## Y2O3 (cubic, 298 K)
Measured results
standard entropy: 99.08 J/(mol K)

## Ge (Fd-3m, diamond, 298 K)
Measured results
standard entropy: 31.11 J/(mol K)

## CdGeP2
Measured results
standard entropy: 135.6 J/(mol K)

## Sn (grey, 298 K)
Measured results
standard entropy: 44.8 J/(mol K)

## Cr23C6 (298 K)
Measured results
standard entropy: 609.44 J/(mol K)

## KPO3 (monoclinic)
Measured results
standard entropy: 108 J/(mol K)

## CaSeO4(H2O)2
Measured results
standard entropy: 221.75 J/(mol K)

## LiH (298.15 K)
Measured results
standard entropy: 20.1 J/(mol K)

## Ir (cubic)
Measured results
standard entropy: 35 J/(mol K)

## TiH2 (298 K)
Measured results
standard entropy: 29.71 J/(mol K)

## Si (Fd-3m, diamond, 298 K)
Measured results
standard entropy: 19 J/(mol K)

## Pd (298 K)
Measured results
standard entropy: 37.82 J/(mol K)

## FeS2 (marcasite, 298 K)
Measured results
standard entropy: 53.87 J/(mol K)

## NaOCN (298 K)
Measured results
standard entropy: 96.7 J/(mol K)

## Al2Si2O5(OH)4 (P1, kaolinite, 298.15 K)
Measured results
standard entropy: 202.9 J/(mol K)

## Er (P63/mmc, hcp)
Measured results
standard entropy: 73.38 J/(mol K)

## Sn (I41/amd, white tin, 298.15 K)
Measured results
standard entropy: 52.3 J/(mol K)

## BeO (298 K)
Measured results
standard entropy: 13.37 J/(mol K)

## PbSe (298 K)
Measured results
standard entropy: 102.5 J/(mol K)

## CoO (cubic, 298.15 K)
Measured results
standard entropy: 52.8 J/(mol K)

## Tb(OH)3 (hexagonal, 298 K)
Measured results
standard entropy: 128.37 J/(mol K)

## CaCl2(H2O)6 (298.15 K)
Measured results
standard entropy: 285 J/(mol K)

## Nd (298 K)
Measured results
standard entropy: 71.55 J/(mol K)

## SiO2 (quartz, 298 K)
Measured results
standard entropy: 41.87 J/(mol K)

## NaNH2 (rhombic, 298 K)
Measured results
standard entropy: 77 J/(mol K)

## ZnBr2 (tetragonal)
Measured results
standard entropy: 136 J/(mol K)

## Rb2CO3
Measured results
standard entropy: 181.4 J/(mol K)

## CaSO4 (anhydrite, 298 K)
Measured results
standard entropy: 106.9 J/(mol K)

## TlSe (α, 298.15 K)
Measured results
standard entropy: 103 J/(mol K)

## ZnAl2O4 (cubic, 298 K)
Measured results
standard entropy: 87 J/(mol K)

## CdF2 (298 K)
Measured results
standard entropy: 77.4 J/(mol K)

## BaCO3 (witherite, 298 K)
Measured results
standard entropy: 112.13 J/(mol K)